| formula | activation energy of diffusion [kcal/mol], lab-measured |
|---|---|
| Fe (Fm-3m, γ (austenite), carbon steel, 0.1-1.0 wt% C, for C, 1023 to 1523 K) | 32 |
| CuZn (β, disordered, 45.65-48.1 at.% Zn, for Sb, 771 to 867 K) | 23.5 |
| Cr0.141Fe0.859 (polycrystal, bcc, for Ni) | 56.71 |
| Ti (Im-3m, β, for Mo, 1173 to 1523 K) | 43 |
| Fe0.866Ni0.134 (γ, 0.03 wt% C, for Ni, 1373 to 1723 K) | 67.3 |
| Ca0.16Zr0.84O1.84 (for Zr) | 109 |
| Nb0.1Ni0.9 (polycrystal, for Ni, 1303 to 1503 K) | 67.1 |
| Nb (polycrystal, for W, 2175 to 2443 K) | 156 |
| Fe0.2Ni0.8 (γ, 0-0.1 wt% C, for C, 1123 to 1373 K) | 37.25 |
| Ni (trace Cu, for Cu, 1073 to 1323 K) | 61 |
| Pu (δ, chemical diffusion, 3-7.9 at% Ga, for Ga, 623 to 790 K) | 37.35 |
| Ti (Im-3m, β (bcc), low-temperature term of two-exponential fit, for Ti) | 31.1 |
| U (polycrystal, gamma, for Mn, 1060 to 1212 K) | 13.88 |
| Ge (for Fe, 1048 to 1203 K) | 24.8 |
| Ag0.513Mg0.487 (Pm-3m, B2, for Ag, 773 to 973 K) | 39.7 |
| Co (polycrystal, ferromagnetic, for Co, 1045 to 1321 K) | 65.4 |
| U (γ, for La, 1123 to 1363 K) | 55.7 |
| Cu0.72Zn0.28 (α, intrinsic diffusion coefficient in alloy, for Cu, 973 to 1183 K) | 42.7 |
| Mo2Zr (interdiffusion, Zr source contained about 2 at.% Hf, for Mo-Zr, 1093 to 1718 K) | 55.6 |
| Ag0.9745Sn0.0255 (for Ag, 973 to 1123 K) | 40.3 |
| Ni (for Au, 973 to 1348 K) | 55 |
| Li (polycrystal, for Sn, 380 to 447 K) | 15 |
| Fe (γ, for Mn) | 67.5 |
| Cu0.454Ni0.546 (polycrystal, for Ni, 1258 to 1483 K) | 66.8 |